BaCO3 (Pnma, witherite, 298 K) by measurement -> heat capacity 85 J/(mol K)